Laboratory data

compound & method & Pockels coefficient [pm/V] \\
\hline
CdS (at 10600 nm, hexagonal (6mm), r13) & experiment & 2.5 \\
KH2PO4 (at 550 nm, r63, low frequency) & experiment & -10 \\
ZnSe (at 633 nm, cubic, r41, clamped) & experiment & 2 \\
(NH4)2Cd2(SO4)3 (at 546 nm, langbeinite, r41) & experiment & 0.7 \\
GaAs (298 K) & experiment & 1.6 \\
LiNbO3 (r33) & experiment & 32 \\
KH2PO4 (at 633 nm, r41 = r52) & experiment & 8 \\
ZnSe (F-43m, zincblende, r41) & experiment & 2 \\